{"formula": "Ru2Si3 (Pbcn, orthorhombic, Ru2Si3 type)", "source": "lab-measured", "density [g/cm³]": 6.96}
{"formula": "GeO2 (hexagonal)", "source": "lab-measured", "density [g/cm³]": 4.28}
{"formula": "Os (given as specific gravity)", "source": "lab-measured", "density [g/cm³]": 22.5}
{"formula": "PbSe (1273 K)", "source": "lab-measured", "density [g/cm³]": 7.642}
{"formula": "Si3N4 (Fd-3m, polycrystal, γ (cubic spinel))", "source": "lab-measured", "density [g/cm³]": 4.012}
{"formula": "Na2SO4 (Fddd, thenardite, calculated from unit cell)", "source": "lab-measured", "density [g/cm³]": 2.663}
{"formula": "Ca4Si6O15(OH)2(H2O)5 (Cm, tobermorite-11A, X-ray density)", "source": "lab-measured", "density [g/cm³]": 2.46}
{"formula": "Cr", "source": "lab-measured", "density [g/cm³]": 7.187}